Experimental results

composition	refractive index (measured)
In0.2Ga0.8As (at band gap photon energy, compressively strained on GaAs)	3.6
Ca2ZnSi2O7 (at 589 nm, hardystonite, along c)	1.66
Mn3Al2(SiO4)3 (Ia-3d, at 589 nm, spessartine garnet, natural gemstone)	1.8
Ca3Be2(PO4)2(PO3OH)2(H2O)4 (P21/c, at 589 nm, fransoletite, greatest principal value)	1.586
TiO1.91 (film, at 632.8 nm, ALD at 230 C, as deposited)	2.22
C (Fd-3m, at 2500 nm, diamond, Type IIa)	2.3786
SiO2 (at 589 nm, tridymite (orthorhombic), middle principal value)	1.469
Al2O3 (ruby, Cr-doped)	1.75
Zn2(AsO4)OH (at 589 nm, adamite, natural, Laurium, least principal value)	1.708
W (at 1600 nm, bulk sample)	2.47
HgS (at 3390 nm, in the basal plane)	2.637
Al2Si2O5(OH)4 (at 589 nm, dickite, single listed value)	1.56
Ca12Al14O32Cl2 (at 589 nm, cubic)	1.6352
Si (at 520 nm, phase in Al alloys)	4.3
Cu2ZnSnS4 (at 1549.8 nm, 300 K)	2.694
HgCl (I4/mmm, at 535 nm, calomel, along c)	2.713
CdTe (at 27950 nm, cubic (-43m))	2.53
LiNbO3 (typical value, along c)	2.208
InP (at 310 nm, 524 K)	3.1678
Al (at 269.5 nm)	0.223
KNO3 (at 768 nm, greatest principal value)	1.4955
Na4P2O7(H2O)10 (at 671 nm, monoclinic, greatest principal value)	1.4575
PbO (at 671 nm, middle principal value)	2.665
Mg2SiO4 (forsterite)	1.7
H2O (at 589 nm, ice, hexagonal, in the basal plane)	1.3091
RbTiOAsO4 (at 632.8 nm, middle principal value, 293 K)	1.8363
ZnSe (at 1000 nm, wavelength approximate)	2.48
NH4I (at 589 nm, cubic, 298 K)	1.7031
LiNbO3 (at 50000 nm, along c)	6.78
TaN (film, at 488 nm)	3.538
PbTe (film, evaporated film, representative value)	5.1
Al2O3 (sapphire, infrared material)	1.7